Reported measurements

| composition | Debye temperature [K], lab-measured |
|---|---|
| LaIn3 (Pm-3m, AuCu3 type, calorimetric) | 170 |
| MoB2 (calorimetric) | 534 |
| LaSe (Fm-3m, NaCl type, from specific heat at helium temperatures, calorimetric) | 231 |
| Cu (from elastic data via Debye continuum formula, elastic) | 332 |
| I8Sn19.3Cu1.7Zn3P19.9 (type-I clathrate, from fit to thermal expansion) | 280 |
| Ru (P63/mmc, hcp, from specific heat between θ/2 and θ, calorimetric) | 450 |
| Ag (calorimetric) | 210 |
| Te (trigonal, calorimetric) | 128 |
| Ca (fcc, low-temperature value) | 230 |
| Ga (room temperature fit, calorimetric, 298 K) | 240 |
| Mn | 410 |
| Ti45Zr38Ni17 (icosahedral quasicrystal (Bergman-type), calorimetric) | 411 |
| Mo0.95Re0.05 (β (bcc), calorimetric) | 450 |
| Ga (low-temperature limit, calorimetric) | 324 |
| ZrC (Fm-3m, NaCl type, diffraction, 298 K) | 617 |
| Cd (calorimetric) | 188 |
| Cu0.725Ti0.275 (amorphous, melt-spun ribbon, from low-temperature T^3 term, calorimetric) | 310 |
| Nd3Ni13B2 (from data over 0.3-300 K) | 286 |
| Re (hexagonal) | 310 |
| Ag (Debye function fitted to specific heat over a wide temperature range, calorimetric) | 215 |
| CaF2 (effective value at T near half the Debye temperature, calorimetric) | 470 |
| BiPd (monoclinic, calorimetric) | 176 |
| Hf (P63/mmc, α, c.p.h., 0 K) | 256 |
| InP (referred to 0 K) | 322 |
| Ag (fitted from about one third of Debye temperature up to it, resistivity) | 200 |
| Ru (limit T to 0 K, calorimetric) | 555 |
| MoC0.5 (β, hexagonal, calorimetric) | 531 |
| Fe (limit T to 0 K, calorimetric) | 477 |
| Fe2SiO4 (Fd-3m, spinel (γ), mean over 350-700 K, from heat capacity, calorimetric, 350 to 700 K) | 781 |
| NaBr (from low-temperature T^3 dependence, calorimetric) | 224 |
| GaSb (bulk value) | 265 |
| Tb (hexagonal, low-temperature value) | 188 |